The valence and conduction bands of PbTb₂Te₄ are separated by 0.49 eV.

Tb₂O₃ is known to have a bandgap of approximately 3.8 eV.